Reported measurements

RbVF4 (β, orthorhombic, 298 K) | experimental | unit cell a = 7.608 Å, b = 7.55 Å, c = 6.26 Å